Values from experiment

composition & method & elastic constant C11 [GPa] \\
\hline
RbCl & experiment & 37.2 \\
(NH4)2BeF4 (220 K) & experiment & 36.49 \\
Cu0.98Ge0.02 & experiment & 163.1 \\
MgO (periclase, 1473 K) & experiment & 209.1 \\
CsCl (Pm-3m, B2, 298 K) & experiment & 36.8 \\
SiO2 (quartz, constant electric field, adiabatic) & experiment & 86.8 \\
NH4Cl (solid, 298 K) & experiment & 39 \\
FeSiO3 (ferrosilite (orthorhombic pyroxene), 298 K) & experiment & 198 \\
CdTe (F-43m, zincblende, 298 K) & experiment & 53.51 \\
Al2O3 (800 K) & experiment & 476.8 \\
(ZrO2)0.8448(Y2O3)0.1552 (cubic, 673 K) & experiment & 379.5 \\
Si (298 K) & experiment & 161.4 \\
ZnSe (298 K) & experiment & 81 \\
Cu (298 K) & experiment & 168.1 \\
Y (hexagonal, 400 K) & experiment & 76.3 \\
Pb0.8513Tl0.1487 (77 K) & experiment & 51.21 \\